Experimental results

- TiO2 (Pbca, brookite, Ti-O(Ia) bond, for Ti-O, 298 K): bond length (measured) 1.99 Å
- Mn (cubic (complex), for Mn-Mn, 293 K): bond length (measured) 2.24 Å